Measured properties

Pb0.89La0.06Sr0.05(Zr0.95Ti0.05)O3 (ceramic, ferroelectric to paraelectric; antiferroelectric at room temperature) | experimental | ferroelectric Curie temperature 232 °C
LiNbO3 (congruent composition, doped with 540 wt ppm Fe) | experimental | ferroelectric Curie temperature 1137 °C
Ba0.95Ca0.05Ti0.92Sn0.08O3 (ceramic, O-T phase boundary) | experimental | ferroelectric Curie temperature 62 °C
Pb3NiNb2O9 (ceramic, perovskite) | experimental | ferroelectric Curie temperature -130 °C
Sb5O7I (Pc, 2MA (beta)) | experimental | ferroelectric Curie temperature 165 °C
KNbO3 (on heating at 1 K/min) | experimental | ferroelectric Curie temperature 420 °C
LiTaO3 (near-stoichiometric, grown from 60 mol% Li2O melt, approximate) | experimental | ferroelectric Curie temperature 690 °C
Eu2(MoO4)3 | experimental | ferroelectric Curie temperature 180 °C
Ba0.76Bi0.12Na0.12TiO3 (ceramic) | experimental | ferroelectric Curie temperature 146 °C
Bi4Ti3O12 (ceramic, bismuth layer (Aurivillius)) | experimental | ferroelectric Curie temperature 650 °C
Pb0.92La0.08Zr0.4Ti0.6O3 (ceramic) | experimental | ferroelectric Curie temperature 245 °C
BaTiO3 (ceramic, perovskite, tetragonal below the transition) | experimental | ferroelectric Curie temperature 120 °C
Ba0.25Sr0.75Nb2O6 | experimental | ferroelectric Curie temperature 50 °C
Ba5BiTi3Nb7O30 | experimental | ferroelectric Curie temperature 15 °C
BaTiO3 (perovskite, cubic to tetragonal transition) | experimental | ferroelectric Curie temperature 131 °C
LiNbO3 (ferroelectric, trigonal) | experimental | ferroelectric Curie temperature 1210 °C